Measured properties

- NaBa3Si2B7O16(OH)4 (C2/c, at 589 nm, garrelsite, greatest principal value): refractive index (experimental) 1.6
- SiO2 (at 434.047 nm, quartz, absolute index (relative to vacuum), in the basal plane, 578 K): refractive index (experimental) 1.6
- Ba(OH)2(H2O)8 (at 589 nm, monoclinic, middle principal value): refractive index (experimental) 1.5
- Na6Te(MoO4)6(H2O)22 (at 589 nm, middle principal value): refractive index (experimental) 1.7